Reported measurements

Sn1.2Ti0.8S3 (orthorhombic) by measurement -> unit cell a = 8.9 Å, b = 3.6 Å, c = 13.51 Å
Na2CoFeF7 (monoclinic weberite type (Z = 16), 298 K) by measurement -> unit cell a = 12.62 Å, b = 7.36 Å, c = 24.52 Å
LiNb6O15F (orthorhombic) by measurement -> unit cell a = 16.64 Å, b = 3.96 Å, c = 8.89 Å
ZrSi2 (orthorhombic) by measurement -> unit cell b = 14.76 Å
Zn2P2O7(H2O)4 by measurement -> unit cell a = 9.07 Å, b = 25.27 Å, c = 8.32 Å
MnPdTe (F-43m, powder, C1b) by measurement -> unit cell a = 6.26 Å
Al2O3 (R-3c, sapphire, 293 K) by measurement -> unit cell a = 4.76 Å, c = 12.98 Å
Mg(OH)2 (brucite) by measurement -> unit cell a = 3.14 Å
Nd4.667S(SiO4)3 (hexagonal) by measurement -> unit cell a = 9.83 Å, c = 6.84 Å
MnCl2(H2O)4 (α, P21/n setting, 298 K) by measurement -> unit cell a = 11.19 Å
CoCl2 (R-3m, CdCl2 type, 298 K) by measurement -> unit cell a = 3.55 Å, c = 17.41 Å
PI3 (hexagonal) by measurement -> unit cell a = 7.12 Å, c = 7.43 Å
SrFe12O19 (M-type hexaferrite, 298 K) by measurement -> unit cell a = 5.89 Å, c = 23.04 Å
CaAl2Si2O8(H2O)4 (gismondite) by measurement -> unit cell a = 10.02 Å, b = 10.62 Å, c = 9.84 Å
Cs2KPrF7 (cubic, (NH4)3ZrF7 type) by measurement -> unit cell a = 9.67 Å
Sr3Ca0.9Eu0.1Nb2O9 (P63/mmc, powder, hexagonal perovskite) by measurement -> unit cell a = 5.79 Å, c = 14.2 Å
ZrC by measurement -> unit cell a = 4.7 Å
Rb2MnF5 (tetragonal, 298 K) by measurement -> unit cell a = 6.1 Å, c = 4.14 Å
La32.66Co11S60 (hexagonal approximation of monoclinic lattice) by measurement -> unit cell a = 7.96 Å, c = 7.15 Å
CdS (F-43m, film, cubic (zincblende), chemical bath deposited on glass, annealed in H2 at 250 C) by measurement -> unit cell a = 5.8 Å
FeB (orthorhombic) by measurement -> unit cell a = 4.05 Å, b = 5.5 Å, c = 2.95 Å
KCl (sylvite) by measurement -> unit cell a = 6.29 Å
Np (α, orthorhombic, 293 K) by measurement -> unit cell a = 4.72 Å, b = 4.89 Å, c = 6.66 Å
Sr (α, cF4) by measurement -> unit cell a = 6.08 Å
Zn(HSeO3)2(H2O)4 by measurement -> unit cell a = 14.68 Å, b = 7.56 Å, c = 11.03 Å
Mg3BN3 (tetragonal, high-pressure phase) by measurement -> unit cell a = 3.11 Å, c = 7.7 Å
YPO4 (tetragonal) by measurement -> unit cell a = 6.89 Å, c = 6.05 Å
KH2PO4 (I-42d, tetragonal, body-centred cell I-42d, 298 K) by measurement -> unit cell a = 7.45 Å
TlY (Pm-3m, CsCl type, 298 K) by measurement -> unit cell a = 3.75 Å
NbO0.05F2.9 (Pm-3m, cubic ReO3 structure, oxygen content approximate) by measurement -> unit cell a = 3.9 Å
FeSe (P63/mmc, NiAs type) by measurement -> unit cell a = 3.64 Å
Mn27Si47 (Nowotny chimney ladder, tetragonal) by measurement -> unit cell a = 5.52 Å